Values from experiment

compound, source, Curie temperature [K]
Li0.5Fe1.7Al0.8O4 (approximate), measured, 650